Measured properties

Experiment gives LaB6 ((001) face, 5p3/2, relative to Fermi level, for La) a core-level binding energy of 18 eV.
Experiments find that TiO2 (P42/mnm, powder, rutile, 1s, lattice oxygen, for O) has a core-level binding energy of 529.8 eV.
Experiment gives Si (2p, substrate under sputtered oxide film, for Si) a core-level binding energy of 99.3 eV.
Experiment gives AlN (film, 2p, for Al) a core-level binding energy of 73.3 eV.
Experiment gives Ta2O5 (amorphous, film, Ta 4f7/2, dual ion beam sputtered, for Ta) a core-level binding energy of 26.26 eV.
Experiments find that WSe2 (monolayer, 3d5/2, undoped, for Se) has a core-level binding energy of 55.2 eV.
Experiments find that Al2O3 (1s, C 1s set at 284.9 eV, for O) has a core-level binding energy of 531.5 eV.
Experiment gives Cs2O (O 1s, for O) a core-level binding energy of 529.4 eV.
Experiment gives Sr2FeMoO6 (powder, double perovskite, 3d3/2, Mo5+ component, unannealed, slightly oxygen-deficient, for Mo) a core-level binding energy of 233.98 eV.
Experiments find that Ag0.33V2O5 (powder, 2p3/2, fitted component in mixture with V2O5, for V) has a core-level binding energy of 516.2 eV.
Experiments find that BiVO4 (4f7/2, for Bi) has a core-level binding energy of 158.5 eV.
Experiments find that Sb2O3 (film, Sb 3d5/2, surface oxide on InSb, C 1s at 284.8 eV, for Sb) has a core-level binding energy of 530 eV.
Experiments find that Bi2Se3 (film, rhombohedral, 4f7/2, for Bi) has a core-level binding energy of 158 eV.
Experiments find that KCl (3s, charging-corrected, relative to vacuum, for K) has a core-level binding energy of 37.7 eV.
Experiment gives Tm (5p3/2, for Tm) a core-level binding energy of 25 eV.
Experiments find that W (4d5/2, for W) has a core-level binding energy of 243.4 eV.